Reported measurements

Task: give the experimental result for AgBr (lower temperature range, probably extrinsic, for Ag, 473 to 563 K).
Answer: activation energy of ionic conduction 0.8 eV

Task: give the experimental result for TlCl (below melting point).
Answer: activation energy of ionic conduction 0.7842 eV

Task: give the experimental result for AgBr (for Ag, 523 to 692 K).
Answer: activation energy of ionic conduction 0.95049 eV

Task: give the experimental result for Li1.8N0.4Cl0.6 (for Li).
Answer: activation energy of ionic conduction 0.49 eV

Q: What activation energy of ionic conduction has been measured for (CeO2)0.95(Y2O3)0.05 (Fm-3m, fluorite, for O)?
A: 0.76 eV.

Q: What activation energy of ionic conduction has been measured for Ce0.985Mn0.005Gd0.01O2 (ceramic, bulk (grain) conduction, oxygen-deficient O2-delta, for O)?
A: 0.65 eV.

Q: What activation energy of ionic conduction has been measured for H2O (ice, extrinsic, heavily HF-doped, static conductivity, for H)?
A: 0.325 eV.

Task: give the experimental result for SiO2 (amorphous, film, thermal oxide, from mobile ion drift mobility, for Na).
Answer: activation energy of ionic conduction 0.66 eV

Q: What activation energy of ionic conduction has been measured for Ag2HgI4 (powder, β, pressed powder, 283 to 323 K)?
A: 0.71 eV.

Task: give the experimental result for Li4SnS4 (orthorhombic, for Li).
Answer: activation energy of ionic conduction 0.41 eV

Task: give the experimental result for K2BaBr4 (703 to 873 K).
Answer: activation energy of ionic conduction 1.33 eV

Q: What activation energy of ionic conduction has been measured for Cu2HgI4 (polycrystal, β, extrinsic, interstitial Cu+ ions, below 344 K, for Cu)?
A: 0.28 eV.